{"formula": "Co2MnGe (film, 16 nm film on V, prepared at 300 C, moment reduced by site disorder, 4 K)", "source": "experimental", "saturation moment per atom [μB]": 0.745}
{"formula": "MnRhP (P-62m, Fe2P type)", "source": "experimental", "saturation moment per atom [μB]": 1}
{"formula": "Mg1.65Fe0.7Ti0.65O4 (spinel, quenched from 1200 °C)", "source": "experimental", "saturation moment per atom [μB]": 0.043}
{"formula": "Co2TiSi (Fm-3m, L2_1)", "source": "experimental", "saturation moment per atom [μB]": 0.49}